Measured properties

compound	unit cell (experimental)
FeAl2O4 (Fd-3m, spinel, 298 K)	a = 8.1 Å
Os(NO)(NH3)4BrCl2 (I4mm)	a = 7.423 Å, c = 8.565 Å
WAl4 (ε(W-Al), monoclinic)	a = 5.272 Å, b = 17.771 Å, c = 5.218 Å
RbYbP2O7 (NaFeP2O7 (I) type)	a = 7.641 Å, b = 10.838 Å, c = 8.601 Å
Zr5Ge3 (P63/mcm, D8_8)	a = 8.029 Å, c = 5.594 Å
VO(PO4) (P4/n, α)	c = 4.434 Å
Na2Cu(SO4)2(H2O)2 (kröhnkite)	a = 5.518 Å, b = 12.666 Å, c = 5.808 Å
SrCeF6 (LaF3 type, prepared from aqueous solution)	a = 7.065 Å, c = 7.242 Å
CoIn2S4 (Fd-3m, spinel, 298 K)	a = 10.58 Å
TlCNO (I4/mcm, fulminate, tetragonal, 298 K)	a = 6.23 Å, c = 7.32 Å
KNbO3 (orthorhombic, 298 K)	a = 5.692 Å
Nd3RuO7	a = 10.902 Å, b = 7.379 Å, c = 7.493 Å
Ag7NO11 (cubic)	a = 9.893 Å
S (orthorhombic)	a = 10.4 Å, b = 12.9 Å, c = 24.5 Å
EuTi0.5Nb0.5O3 (Pm-3m, cubic perovskite)	a = 3.976 Å
TiSi2 (C54)	a = 8.26 Å, b = 4.8 Å, c = 8.53 Å
MoP2 (MoP2 type (oC12))	a = 3.145 Å, b = 11.184 Å, c = 4.984 Å
KSbF6 (P-42m, tetragonal room-temperature form, 298 K)	a = 5.16 Å, c = 10.07 Å
TaBe12 (I4/mmm, ThMn12 type)	a = 7.322 Å, c = 4.247 Å
TbCo2B2 (I4/mmm, 298 K)	a = 3.557 Å
RuSi (Pm-3m, CsCl type)	a = 2.909 Å
(Fe0.8Mg0.2)2SiO4 (Fd-3m, γ (spinel), 296 K)	a = 8.204 Å
TiAl (P4/mmm, γ, L1_0, at 50 at.% Al)	c = 4.062 Å
KNbO3 (orthorhombic, 298 K)	a = 5.697 Å, b = 3.971 Å, c = 5.722 Å
Eu2SnS5 (orthorhombic)	a = 4.1 Å, b = 15.621 Å, c = 11.507 Å
Na4B10O17(H2O)3 (biringuccite)	a = 11.195 Å, b = 6.561 Å, c = 20.757 Å
Ce (fcc)	a = 5.14 Å
CuRh2O4 (distorted spinel)	a = 8.702 Å, c = 7.914 Å
Y0.28Th0.72B6 (cubic)	a = 4.106 Å
Eu2Ti2O7 (Fd-3m)	a = 10.199 Å
ThS2 (PbCl2 type)	a = 8.617 Å, b = 7.264 Å, c = 4.267 Å
LaPb3 (Pm-3m, L1_2)	a = 4.902 Å